Measured properties

AgCN (298 K) by measurement -> standard entropy 107 J/(mol K)
Cr (298.15 K) by measurement -> standard entropy 24 J/(mol K)
Cu4As2S5 (298 K) by measurement -> standard entropy 395 J/(mol K)
K (298.15 K) by measurement -> standard entropy 64 J/(mol K)
HgO (298 K) by measurement -> standard entropy 70 J/(mol K)
NaOH (rhombic, 298 K) by measurement -> standard entropy 64 J/(mol K)
KAl3Si3O10(OH)2 (muscovite, 298 K) by measurement -> standard entropy 289 J/(mol K)
Na2CO3(H2O)10 (includes residual entropy at 0 K, 298.15 K) by measurement -> standard entropy 565 J/(mol K)
SrWO4 (298 K) by measurement -> standard entropy 138 J/(mol K)
ZnO (298.15 K) by measurement -> standard entropy 44 J/(mol K)
K2Cr2O7 (298 K) by measurement -> standard entropy 292 J/(mol K)
Zr by measurement -> standard entropy 38 J/(mol K)
SnS (herzenbergite, 298 K) by measurement -> standard entropy 77 J/(mol K)
ZrCl4 by measurement -> standard entropy 186 J/(mol K)
KCN (cubic) by measurement -> standard entropy 128 J/(mol K)
CaSO4 (anhydrous, 298 K) by measurement -> standard entropy 106 J/(mol K)
HfF4 (monoclinic) by measurement -> standard entropy 111 J/(mol K)
CrF3 (298 K) by measurement -> standard entropy 94 J/(mol K)
TiBr4 (298 K) by measurement -> standard entropy 240 J/(mol K)
Mg3N2 (cubic, 298 K) by measurement -> standard entropy 94 J/(mol K)
SiO2 (quartz, 298 K) by measurement -> standard entropy 42 J/(mol K)
CaSiO3 (α-wollastonite, 298 K) by measurement -> standard entropy 88 J/(mol K)
KAlSi3O8 (high sanidine) by measurement -> standard entropy 233 J/(mol K)
Al2SiO5 (andalusite, 298.15 K) by measurement -> standard entropy 94 J/(mol K)
Cr (298 K) by measurement -> standard entropy 24 J/(mol K)
TaCl4 (298 K) by measurement -> standard entropy 192 J/(mol K)
HfO2 (monoclinic, 298 K) by measurement -> standard entropy 59 J/(mol K)
SbCl3 (298 K) by measurement -> standard entropy 183 J/(mol K)
SiO2 (tridymite, 298 K) by measurement -> standard entropy 44 J/(mol K)
TlI (orthorhombic, 298 K) by measurement -> standard entropy 128 J/(mol K)
In (I4/mmm, A6 (tetragonal), 298 K) by measurement -> standard entropy 58 J/(mol K)
Mn2O3 (298 K) by measurement -> standard entropy 110 J/(mol K)